Measured properties

| composition | refractive index, experimental |
|---|---|
| LiYF4 (I41/a, approximate, about 2% Nd-doped, in the basal plane) | 1.46 |
| MgF2 (at 400 nm) | 1.39 |